## MnGaGe (P4/nmm, Cu2Sb type)
Measured results
magnetic order: ferromagnetic

## Np2C3 (I-43d, Pu2C3 type)
Measured results
magnetic order: ferromagnetic

## RbFeBr3 (P63cm, powder)
Measured results
magnetic order: antiferromagnetic

## FePS3 (zigzag order)
Measured results
magnetic order: antiferromagnetic

## ZnCr2Se4 (Fd-3m)
Measured results
magnetic order: antiferromagnetic

## CeRhIn5 (tetragonal)
Measured results
magnetic order: antiferromagnetic

## CeIrSi3
Measured results
magnetic order: antiferromagnetic